By experiment, one obtains for As4O6 (monoclinic) a heat of fusion of 45 kJ/mol.
Measurements on NiO yield a heat of fusion of 51 kJ/mol.
Measurements on N2O5 (solid) yield a heat of fusion of 35 kJ/mol.
Measurements on Ca2P2O7 yield a heat of fusion of 101 kJ/mol.
By experiment, one obtains for HCl (solid) a heat of fusion of 2 kJ/mol.
Measurements on CSe2 yield a heat of fusion of 6.4 kJ/mol.
Measurements on MoF6 yield a heat of fusion of 4.3 kJ/mol.
By experiment, one obtains for Mg a heat of fusion of 9.1 kJ/mol.
By experiment, one obtains for Na3AlF6 a heat of fusion of 112 kJ/mol.
Measurements on Al yield a heat of fusion of 11 kJ/mol.
By experiment, one obtains for N2H4(HCl) (solid) a heat of fusion of 15 kJ/mol.
Measurements on Li (I) yield a heat of fusion of 3 kJ/mol.
By experiment, one obtains for GaI3 a heat of fusion of 16 kJ/mol.
By experiment, one obtains for Ca a heat of fusion of 8.7 kJ/mol.
Measurements on ZnBr2 yield a heat of fusion of 17 kJ/mol.
By experiment, one obtains for Si (Fd-3m, diamond) a heat of fusion of 46 kJ/mol.
By experiment, one obtains for Ba (bcc) a heat of fusion of 7.6 kJ/mol.
By experiment, one obtains for TlI a heat of fusion of 15 kJ/mol.
By experiment, one obtains for Tl2SnS3 (monoclinic) a heat of fusion of 43 kJ/mol.
Measurements on Ni yield a heat of fusion of 17 kJ/mol.
By experiment, one obtains for PbCl2 (β) a heat of fusion of 22 kJ/mol.
By experiment, one obtains for LiH a heat of fusion of 23 kJ/mol.
By experiment, one obtains for PuBr3 (Cmcm) a heat of fusion of 56 kJ/mol.
Measurements on Gd yield a heat of fusion of 9.8 kJ/mol.
By experiment, one obtains for Sb (R-3m, A7) a heat of fusion of 20 kJ/mol.
Measurements on FeBr2 yield a heat of fusion of 50 kJ/mol.
By experiment, one obtains for Co a heat of fusion of 15 kJ/mol.
By experiment, one obtains for PuCl3 a heat of fusion of 56 kJ/mol.
By experiment, one obtains for Au a heat of fusion of 12 kJ/mol.
Measurements on B2O3 yield a heat of fusion of 24 kJ/mol.
Measurements on Al2O3 (R-3c, α (corundum)) yield a heat of fusion of 109 kJ/mol.
Measurements on Zn (hcp) yield a heat of fusion of 6.7 kJ/mol.